{"formula": "LuF3 (given as specific gravity)", "source": "experimental", "density [g/cm³]": 8.3}
{"formula": "K2TaCl6", "source": "experimental", "density [g/cm³]": 3}
{"formula": "MgCr2O4 (magnesiochromite)", "source": "experimental", "density [g/cm³]": 4.4}
{"formula": "Te (metallic tellurium, 293 K)", "source": "experimental", "density [g/cm³]": 6.2}
{"formula": "SnSe", "source": "experimental", "density [g/cm³]": 6.2}
{"formula": "NaAlSi3O8 (P-1, albite)", "source": "experimental", "density [g/cm³]": 2.6}
{"formula": "Pb6(BO3)2(WO4)O2 (Cmcm, calculated from X-ray cell)", "source": "experimental", "density [g/cm³]": 7.9}
{"formula": "Sm2S3 (cubic)", "source": "experimental", "density [g/cm³]": 5.7}
{"formula": "LiI (Eu-doped, 6Li isotope, specific gravity)", "source": "experimental", "density [g/cm³]": 4.1}
{"formula": "PuBi (fcc)", "source": "experimental", "density [g/cm³]": 12}
{"formula": "CuInSe2 (I-42d, chalcopyrite)", "source": "experimental", "density [g/cm³]": 5.8}
{"formula": "CaMg4Al5B3Si6O29(H2O)2 (uvite)", "source": "experimental", "density [g/cm³]": 3}
{"formula": "Yb (phase stable below 789 C)", "source": "experimental", "density [g/cm³]": 7}
{"formula": "B4C (commercial boron carbide, 0.14% Fe)", "source": "experimental", "density [g/cm³]": 2.5}
{"formula": "Re (close-packed hexagonal, 293 K)", "source": "experimental", "density [g/cm³]": 21}
{"formula": "EuF2", "source": "experimental", "density [g/cm³]": 6.5}